BaTiO3 ([111]-poled, engineered domains, neutral walls, domain size 100 um, along [111]) | measured | piezoelectric coefficient d33 235 pC/N
PbMg0.31Nb0.62Ti0.07O3 (film) | measured | piezoelectric coefficient d33 100 pC/N
BaTiO3 (ceramic, nominal value, poled ceramic, 298 K) | measured | piezoelectric coefficient d33 190 pC/N
KSr2Nb5O15 (ceramic, tungsten bronze, textured 99%, RMA) | measured | piezoelectric coefficient d33 101 pC/N